Measured properties

composition	Debye temperature (lab-measured) [K]
Cr (calorimetric, 1.5 to 4.2 K)	630
Cu (polycrystal, low-temperature limit (0 K))	344.5
Ba8Ga16Ge30 (n-type, diffraction)	259
Ag (from temperature where cv = 2.856R, calorimetric)	215